Laboratory data

## Mo (M2 (3p1/2), for Mo)
Lab-measured results
core-level binding energy: 409.7 eV

## Ga2O3 (3s, for Ga)
Lab-measured results
core-level binding energy: 160 eV

## Y2O3 (Y 3d5/2, for Y)
Lab-measured results
core-level binding energy: 156.7 eV

## Cu2ZnSnS4 (3d5/2, for Sn)
Lab-measured results
core-level binding energy: 486.4 eV

## Co (cobalt metal, for Co)
Lab-measured results
core-level binding energy: 778.2 eV

## BeO (1s, referenced to C 1s at 285.0 eV, for O)
Lab-measured results
core-level binding energy: 531.8 eV

## LaGaO3 (3d5/2, lower-energy peak of two (other at 838.1 eV), for La)
Lab-measured results
core-level binding energy: 834.7 eV

## Cu (2p3/2, Ni Fermi edge zero, for Cu)
Lab-measured results
core-level binding energy: 932.67 eV

## Mo (M3 (3p3/2), for Mo)
Lab-measured results
core-level binding energy: 392.3 eV

## TiO2 (C2/m, powder, TiO2-B, 2p3/2, nanowires, C 1s at 284.6 eV, for Ti)
Lab-measured results
core-level binding energy: 458.4 eV

## TiO1.90N0.01 (powder, anatase, N 1s, N bound to Ti, for N)
Lab-measured results
core-level binding energy: 396 eV

## Ag (3d3/2, for Ag)
Lab-measured results
core-level binding energy: 375.8 eV

## Sc (3p, for Sc)
Lab-measured results
core-level binding energy: 28 eV

## Si ((111) face, 2p3/2, relative to vacuum level, bulk atoms, for Si)
Lab-measured results
core-level binding energy: 103.99 eV

## Nb (2p3/2, for Nb)
Lab-measured results
core-level binding energy: 2371 eV

## Ce (3d5/2, main peak, for Ce)
Lab-measured results
core-level binding energy: 883.8 eV

## Ho (3d3/2, for Ho)
Lab-measured results
core-level binding energy: 1391 eV

## B (1s, relative to valence band maximum, for B)
Lab-measured results
core-level binding energy: 188 eV

## BaCO3 (powder, 1s, for O)
Lab-measured results
core-level binding energy: 531.2 eV

## Ta2O5 (O 1s, average of database entries, for O)
Lab-measured results
core-level binding energy: 530.3 eV

## Al2O3 (film, Al 2p3/2, thin film on Ni(111), for Al)
Lab-measured results
core-level binding energy: 74.11 eV

## NaI (4p, for I)
Lab-measured results
core-level binding energy: 123.3 eV

## Yb (5p3/2, for Yb)
Lab-measured results
core-level binding energy: 24.1 eV

## ZnO (P63mc, film, wurtzite, 2p3/2, zinc-deficient film, for Zn)
Lab-measured results
core-level binding energy: 1021.4 eV

## MgO (O 1s, lattice oxygen, cleaned surface, for O)
Lab-measured results
core-level binding energy: 529.4 eV

## Ca2GaTaO6 (powder, 3d5/2, 0.03 Sm3+ dopant, C 1s at 284.6 eV, for Sm)
Lab-measured results
core-level binding energy: 1083.4 eV

## SiO2 (amorphous, film, 2p, thin oxide layer on Si(100), for Si)
Lab-measured results
core-level binding energy: 103.7 eV

## Al2SiO5 (kyanite, 2p, referenced to C 1s at 285.0 eV, for Al)
Lab-measured results
core-level binding energy: 74.9 eV

## Rb4Th(NCS)8(H2O)2 (5d5/2, for Th)
Lab-measured results
core-level binding energy: 88 eV

## S (S 2p3/2, referenced to Au 4f7/2 at 84.0 eV, for S)
Lab-measured results
core-level binding energy: 163.7 eV

## Cd (4p, for Cd)
Lab-measured results
core-level binding energy: 67 eV

## NaN3 (N 1s, referenced to Pt 4f7/2 = 71.1 eV, for N)
Lab-measured results
core-level binding energy: 398.6 eV